Experimental results

compound, source, unit cell
"NdScO3 (orthorhombic, Pbnm setting)", experimental, "a = 5.58 Å, b = 5.78 Å, c = 8.01 Å"
"TlMnCl3 (G3, monoclinic, pseudo-orthorhombic cell, Z = 8, 220 K)", experimental, "a = 7.08 Å, b = 9.96 Å, c = 14.15 Å"
"Tl (hcp, 291 K)", experimental, "a = 3.46 Å, c = 5.52 Å"
"IrSb3 (Im-3, skutterudite, 298 K)", experimental, a = 9.25 Å
"Ba(Lu0.5Pa0.5)O3 (Fm-3m, (NH4)3FeF6 type ordered perovskite)", experimental, a = 8.67 Å
"BiOI (P4/nmm, PbFCl type)", experimental, "a = 3.99 Å, c = 9.14 Å"
BeNH4PO4 (tetragonal), experimental, "a = 12.96 Å, c = 9.65 Å"
"N2 (cubic, 36 K)", experimental, a = 5.66 Å
MnSiO3 (α), experimental, "a = 6.72 Å, b = 7.6 Å, c = 17.45 Å"
Na4UO5 (I4/m), experimental, "a = 7.56 Å, c = 4.64 Å"
CuCe3GeS7 (hexagonal), experimental, c = 5.8 Å
V3Ni5Ge2 (α-Mn type), experimental, a = 8.92 Å
"InSe (δ-4H, undoped, melt-grown)", experimental, c = 33 Å
"ZnS (P63mc, 6H)", experimental, "a = 3.82 Å, c = 18.71 Å"
"Fe3O4 (powder, monoclinic, below Verwey transition, Pmca pseudosymmetry supercell, 90 K)", experimental, "a = 5.94 Å, b = 5.92 Å, c = 16.78 Å"
FeSi2 (tetragonal), experimental, "a = 2.69 Å, c = 5.13 Å"
CaAl2(OH)2Si2O7(H2O) (lawsonite), experimental, c = 5.8 Å
TlPb4Sb7As2S18 (boscardinite), experimental, a = 8.09 Å
"Cr7C3 (P63mc, Ru7B3 type, hexagonal subcell, half the originally reported a)", experimental, a = 6.95 Å
Ca(H2PO4)2(H2O) (triclinic), experimental, a = 5.61 Å
"MoO3 (orthorhombic, from (010) surface diffraction)", experimental, "a = 3.96 Å, c = 3.69 Å"
"Be (P63/mmc, hcp, 99.0% Be, 293 K)", experimental, "a = 2.29 Å, c = 3.59 Å"
WO2Cl2, experimental, "a = 14.42 Å, b = 3.89 Å, c = 7.68 Å"
Na2In2GeS6 (monoclinic), experimental, a = 12.17 Å